## GaAs (film, hole trap attributed to dislocations, near embedded InAs quantum dot layer, Be-doped p-type, for dislocation)
Measured results
defect level above the valence band: 0.34 eV